Values from experiment

Task: give the experimental result for As (trigonal, 298 K).
Answer: elastic constant C13 64.3 GPa

Q: What elastic constant C13 has been measured for CdS (hexagonal, 298 K)?
A: 45.67 GPa.

Q: What elastic constant C13 has been measured for Al2O3 (500 K)?
A: 110.52 GPa.

Q: What elastic constant C13 has been measured for Al2O3 (R-3c, sapphire, synthetic, 293 K)?
A: 110.9 GPa.

Q: What elastic constant C13 has been measured for Mg?
A: 20.8 GPa.

Q: What elastic constant C13 has been measured for NH4H2PO4 (tetragonal, constant electric field (E = 0))?
A: 20 GPa.

Q: What elastic constant C13 has been measured for CaMoO4 (tetragonal, 293 K)?
A: 44.8 GPa.

Task: give the experimental result for SiO2 (α-quartz, 298 K).
Answer: elastic constant C13 11.91 GPa

Task: give the experimental result for Zn (hexagonal).
Answer: elastic constant C13 51.7 GPa

Q: What elastic constant C13 has been measured for Mg1.826Fe0.162SiO4 (olivine)?
A: 71.5 GPa.

Task: give the experimental result for Al2O3 (300 K).
Answer: elastic constant C13 116 GPa

Q: What elastic constant C13 has been measured for H2O (ice, adiabatic, 257 K)?
A: 5.81 GPa.

Q: What elastic constant C13 has been measured for Tl (hexagonal, 298 K)?
A: 29.9 GPa.

Q: What elastic constant C13 has been measured for Pb5(GeO4)(VO4)2 (hexagonal, 293 K)?
A: 33 GPa.

Task: give the experimental result for CdS (P63mc, greenockite, 298 K).
Answer: elastic constant C13 47.3 GPa

Q: What elastic constant C13 has been measured for Ca5(PO4)3F (fluorapatite, natural Durango crystal, adiabatic, 298 K)?
A: 62.2 GPa.